Experiment gives Mg2SiO4 (Pnma, forsterite, 150 K) a Grüneisen parameter of 1.26. Experiments find that MnO (350 K) has a Grüneisen parameter of 1.51. Experiment gives Cu (73 K) a Grüneisen parameter of 2.1. Experiments find that Al2O3 (1300 K) has a Grüneisen parameter of 1.4.